FeCo2O4 (Fd-3m, spinel, approximate) was studied experimentally, and its Curie temperature equals 450 K.

Gd0.8Nd0.2Ni2 (approximate) was studied experimentally, and its Curie temperature equals 78 K.

NiCr2O4 (spinel) was studied experimentally, and its Curie temperature equals 80 K.

Au2MnAl (Fm-3m, L2_1, second magnetic transition at 64 K) was studied experimentally, and its Curie temperature equals 233 K.

Cr2Ge2Te6 (film, bilayer, approximate) was studied experimentally, and its Curie temperature equals 30 K.

Fe0.75Pt0.25 (degree of order 0.70) was studied experimentally, and its Curie temperature equals 386 K.

As measured, Co (Fm-3m, β) is found to have a Curie temperature of 1400 K.

NdFe11TiN was studied experimentally, and its Curie temperature equals 729 K.